composition	effective paramagnetic moment (measured) [μB]
FeCl2 (for Fe)	5.67